According to lab measurements, CaCO3 (R-3c, calcite, along a, 313 K) has a linear thermal expansion coefficient of -6 10⁻⁶/K. According to lab measurements, Ba8Pd3.9Si42.1 (Pm-3n, type-I clathrate, 150 to 300 K) has a linear thermal expansion coefficient of 6.96 10⁻⁶/K. In the laboratory, HfB2 (polycrystal, 298 to 1273 K) shows a linear thermal expansion coefficient of 5.5 10⁻⁶/K. In the laboratory, Mg2SiO4 (ceramic, forsterite, 298 to 473 K) shows a linear thermal expansion coefficient of 10 10⁻⁶/K. According to lab measurements, BeO (ceramic, 293 to 1773 K) has a linear thermal expansion coefficient of 10.2 10⁻⁶/K. In the laboratory, MgSiO3 (orthoenstatite, mean up to 1000 C, approximate) shows a linear thermal expansion coefficient of 12 10⁻⁶/K. According to lab measurements, TiN (cubic) has a linear thermal expansion coefficient of 8.1 10⁻⁶/K. According to lab measurements, SiO2 (amorphous, substrate) has a linear thermal expansion coefficient of 0.4 10⁻⁶/K. In the laboratory, Al (373 K) shows a linear thermal expansion coefficient of 23.5 10⁻⁶/K. According to lab measurements, Si (substrate, approximate) has a linear thermal expansion coefficient of 2.6 10⁻⁶/K. According to lab measurements, Al2SiO5 (sillimanite, natural sample, along b, 298 to 1273 K) has a linear thermal expansion coefficient of 7.73 10⁻⁶/K. According to lab measurements, ZrB2 (along a) has a linear thermal expansion coefficient of 6.66 10⁻⁶/K. In the laboratory, GaAs (F-43m, zincblende, approximate value, 298 K) shows a linear thermal expansion coefficient of 5.7 10⁻⁶/K. In the laboratory, CdS (hexagonal, along c) shows a linear thermal expansion coefficient of 2.6 10⁻⁶/K. According to lab measurements, Mn (γ, tetragonal, stabilized at room temperature, 273 to 373 K) has a linear thermal expansion coefficient of 14.75 10⁻⁶/K. In the laboratory, La0.7Sr0.3FeO3 (ceramic, perovskite, oxygen-deficient (3-delta), 1048 to 1273 K) shows a linear thermal expansion coefficient of 14.5 10⁻⁶/K. According to lab measurements, La0.98Ca0.02NbO4 (I41/a, tetragonal scheelite-type, average above the monoclinic-tetragonal transition; slightly oxygen-deficient (O4-delta)) has a linear thermal expansion coefficient of 8.3 10⁻⁶/K. In the laboratory, ThO2 (ceramic, 298 to 2273 K) shows a linear thermal expansion coefficient of 12.7 10⁻⁶/K. In the laboratory, HfW2O8 (mean linear coefficient, 0 to 1050 K) shows a linear thermal expansion coefficient of -8.7 10⁻⁶/K. In the laboratory, Al2TiO5 (pseudobrookite, Cmcm axis setting, along a, 293 to 1293 K) shows a linear thermal expansion coefficient of -3 10⁻⁶/K. According to lab measurements, Nb3B2 (300 to 1300 K) has a linear thermal expansion coefficient of 13.8 10⁻⁶/K. According to lab measurements, Ga2O3 (β, along [001], 600 K) has a linear thermal expansion coefficient of 4.79 10⁻⁶/K. According to lab measurements, BeO (ceramic, sintered, 3.5% porosity, 296 K) has a linear thermal expansion coefficient of 6 10⁻⁶/K. According to lab measurements, Y2O3 (cubic, 300 K) has a linear thermal expansion coefficient of 6.4 10⁻⁶/K. In the laboratory, AlN (ceramic, hexagonal) shows a linear thermal expansion coefficient of 6.09 10⁻⁶/K. In the laboratory, Be (P63/mmc, hcp, 293 K) shows a linear thermal expansion coefficient of 11.6 10⁻⁶/K. According to lab measurements, Mg2SiO4 (ceramic, forsterite, technical insulator ceramic) has a linear thermal expansion coefficient of 10 10⁻⁶/K. In the laboratory, Al (polycrystal, hard-drawn wire, 293 K) shows a linear thermal expansion coefficient of 24 10⁻⁶/K. In the laboratory, Al6Si2O13 (mullite, sintered mullite, along b) shows a linear thermal expansion coefficient of 7 10⁻⁶/K. In the laboratory, ZrO2 (monoclinic, along c, 293 to 1073 K) shows a linear thermal expansion coefficient of 12.5 10⁻⁶/K. In the laboratory, CaMg(CO3)2 (dolomite, in the basal plane, 298 K) shows a linear thermal expansion coefficient of 3.76 10⁻⁶/K. In the laboratory, BaCeO3 (298 to 1000 K) shows a linear thermal expansion coefficient of 11.2 10⁻⁶/K.